formula	Young's modulus (measured) [GPa]
Tb (P63/mmc, alpha, hcp, 300 K)	57.1
WC (298 K)	720
Zr0.5Hf0.5CoSn0.01Sb0.99 (polycrystal, half-Heusler, hot-pressed)	246.4
(ZrO2)0.98(Y2O3)0.02 (ceramic, tetragonal, hot-pressed, 60 kHz, 298 K)	210
TaSi2	357
Pd (annealed)	110.32
Al72Pd19.5Mn8.5 (icosahedral quasicrystal)	174
Au0.690Pd0.310 (polycrystal, annealed and quenched, 298 K)	118
SiC (ceramic, alpha, hot-pressed)	480
Si (mean of four float-zone wafers, 293 K)	173
Cu60Zr30Ti10 (amorphous, bulk metallic glass)	114
SiO2 (amorphous, 1369 K)	80.8
GaAs	123
Al2O3 (whiskers)	450
Ti (polycrystal, annealed, 99.5% industrial purity, 298 K)	112.78
Ge0.2Se0.8 (amorphous)	14.7